When Nd2(SO4)3(H2O)8 (C2/c, at 589 nm, least principal value) is measured, the refractive index is 1.5413.
Researchers measured Al2(SO4)3(H2O)17 (at 589 nm, alunogen, middle principal value) and found that its refractive index is 1.476.
Researchers measured CuGaSe2 (I-42d, chalcopyrite) and found that its refractive index is 2.72.
When KGd(WO4)2 (wolframite type, middle principal value) is measured, the refractive index is 2.014.